Bi₄Ge₃O₁₂
Bandgap: 4.1 eV

BiRu
Bandgap: 0 eV